Reported measurements

| composition | shear modulus [GPa], lab-measured |
|---|---|
| Ag (polycrystal) | 26.478 |
| Al2O3 (ceramic, cutting tool material) | 147 |
| Fe2O3 (polycrystal, trigonal, polycrystal average from single-crystal data, 293 K) | 93 |
| RbCdF3 (Pm-3m, cubic perovskite, Hill average of single-crystal elastic constants, 298 K) | 25.7 |
| Ge (isotropic average) | 55.7 |
| Pb (Fm-3m, A1 (fcc)) | 5.49 |
| Fe (α, bcc, single-crystal <111> shear, (c11-c12+c44)/3, along [111]) | 70.67 |
| Fe2SiO4 (fayalite (olivine)) | 51.2 |
| Ir (Fm-3m, fcc) | 210 |
| U (298 K) | 86 |
| Ti2SC | 125 |
| ZrN (Fm-3m, NaCl type) | 159 |
| Au (wire, 373 K) | 25.5 |
| Al (average value for common material) | 25 |
| Mg2SiO4 (polycrystal, wadsleyite (β), hydrous, 0.73 wt% H2O; third-order finite strain fit) | 101.6 |
| Pb (473 K) | 5.29 |
| BeO (ceramic, Thermalox grade, sample density 2.84 g/cm3) | 145 |
| Cr2O3 (R-3c, polycrystal, α-alumina structure, 300 K) | 130 |
| Al (Fm-3m, fcc) | 26 |
| Nb2Be17 (hR19) | 143 |
| Nb (Im-3m, bcc) | 37.27 |
| Mg2SiO4 (wadsleyite, hydrous with 0.84 wt% H2O, 298 K) | 105.3 |
| Mn (I-43m, A12) | 79.43 |
| Ti (α, hcp) | 40 |